Experimental results

Experiments find that PtBi2 (P-3, h2, distorted CdI2 type, Pt_I site, for Pt-Bi) has a bond length of 2.76 Å.

Experiment gives As2O3 (As3+, three equal distances, for As-O) a bond length of 1.78 Å.

Experiment gives BaSe (Fm-3m, rock-salt, for Ba-Se) a bond length of 3.3 Å.

Experiment gives SnS2 (hexagonal, for Sn-S) a bond length of 2.55 Å.

Experiment gives BNS2Cl6 (P21/c, S2-N bond in cation, for S-N) a bond length of 1.537 Å.

Experiment gives Zn2Te3O8 (shortest Te-O distance, Te(1) site, for Te-O) a bond length of 1.83 Å.

Experiment gives LiBrO2(H2O) (Pbca, for Br-O) a bond length of 1.825 Å.

Experiments find that VF2 (rutile type, the four equal bonds of the octahedron, for V-F) has a bond length of 2.092 Å.

Experiment gives Rb2H2P2O7(H2O)0.5 (acidic O-H, first of two hydrogen bonds, for O-H) a bond length of 0.94 Å.

Experiments find that SnSb (NaCl type, for Sn-Sb) has a bond length of 3.06 Å.

Experiment gives Bi3Mn4O12(NO3) (P3, powder, N-O(5) in nitrate group, for N-O) a bond length of 1.23 Å.

Experiment gives Gd18Co82 (amorphous, for Co-Co) a bond length of 2.47 Å.

Experiments find that MgZn2 (P21/m, η', distorted Ni2In type, precipitate in Al-Zn-Mg alloy, for Mg-Zn) has a bond length of 2.84 Å.

Experiment gives MnO2 (Pnma, ramsdellite, shortest of six unequal bonds, for Mn-O) a bond length of 1.837 Å.

Experiments find that Ga2O3 (C2/m, β (monoclinic), average, tetrahedral Ga site, for Ga-O) has a bond length of 1.83 Å.

Experiment gives Na5InO4 (Pmmn, β, shorter of two In-O distances, for In-O) a bond length of 2.06 Å.

Experiment gives NdCo2Si2 (I4/mmm, ThCr2Si2 type, for Si-Si) a bond length of 2.534 Å.

Experiment gives NaN3 (R-3m, β, for N-N) a bond length of 1.173 Å.

Experiments find that Al2Cs6P4 (P21/c, ring bonds, for Al-P) has a bond length of 2.34 Å.

Experiments find that Mg (P63/mmc, hcp, listed as at melting point, for Mg-Mg) has a bond length of 3.2 Å.

Experiment gives Mg2SiO4 (Pnma, forsterite, Mg(1)-O(3) bond, for Mg-O, 1323 K) a bond length of 2.172 Å.

Experiment gives Cu(NH3)4(NO2)2 (short equatorial bonds of elongated CuN6 octahedron, for Cu-N) a bond length of 1.99 Å.

Experiment gives Ba0.97Eu0.03Lu2Si3O10 (P21/m, powder, BaGd2Si3O10 type, average over Si1 tetrahedron, for Si-O, 295 K) a bond length of 1.57 Å.

Experiments find that Y0.4Pr0.6Ba2Cu3O7 (orthorhombic, Ba-O(1) bond, for Ba-O) has a bond length of 2.7579 Å.

Experiments find that ZrSiO4 (I41/amd, zircon, longer of two Zr-O distances, for Zr-O) has a bond length of 2.27 Å.

Experiments find that CaF2 (for Ca-F) has a bond length of 2.36 Å.

Experiment gives Pb9Sb8S21 (semseyite, shortest bond, first Sb site, for Sb-S) a bond length of 2.44 Å.

Experiments find that NiI2 (CdX2 type, for Ni-I) has a bond length of 2.74 Å.

Experiment gives Sr(Fe0.5Ti0.5)O2.877 (Pm-3m, cubic perovskite, for Sr-O) a bond length of 2.75 Å.

Experiments find that Pb9Sb8S21 (semseyite, shortest bond, fourth Sb site, for Sb-S) has a bond length of 2.4 Å.

Experiment gives RbH3(SeO3)2 (P212121, I, O(3)-H(3) covalent bond, for O-H, 298 K) a bond length of 1.052 Å.

Experiments find that VOSO4 (β, orthorhombic, single short bond in distorted MO6 octahedron, for V-O) has a bond length of 1.59 Å.